{"formula": "Fe (Im-3m, α, ferromagnetic, for Sn, 900 to 1023 K)", "source": "experimental", "activation energy of diffusion [kJ/mol]": 316.4}
{"formula": "SiO2 (amorphous, for O)", "source": "experimental", "activation energy of diffusion [kJ/mol]": 295}
{"formula": "Al (for Tl, 737 to 862 K)", "source": "experimental", "activation energy of diffusion [kJ/mol]": 153}
{"formula": "Ag (for Xe, 773 to 1073 K)", "source": "experimental", "activation energy of diffusion [kJ/mol]": 157}
{"formula": "Ag0.9975Pb0.0025 (polycrystal, for Pb, 973 to 1073 K)", "source": "experimental", "activation energy of diffusion [kJ/mol]": 158.3}
{"formula": "Zr (β, for S, 1428 to 1523 K)", "source": "experimental", "activation energy of diffusion [kJ/mol]": 162}
{"formula": "Fe (bcc, for C)", "source": "experimental", "activation energy of diffusion [kJ/mol]": 87.45}
{"formula": "Ti (low-energy term of two listed, for Fe, 1173 to 1873 K)", "source": "experimental", "activation energy of diffusion [kJ/mol]": 132.3}
{"formula": "Mn0.005Zr0.995 (polycrystal, for Mn, 1173 to 1473 K)", "source": "experimental", "activation energy of diffusion [kJ/mol]": 135.7}
{"formula": "SiO2 (amorphous, vitreous silica, IR Vitreosil, for O2, 1073 to 1323 K)", "source": "experimental", "activation energy of diffusion [kJ/mol]": 113}
{"formula": "Ni (second term of two-exponential fit, for Ni, 815 to 1670 K)", "source": "experimental", "activation energy of diffusion [kJ/mol]": 357}
{"formula": "Ti0.967Co0.033 (polycrystal, for Ti, 1166 to 1617 K)", "source": "experimental", "activation energy of diffusion [kJ/mol]": 140.3}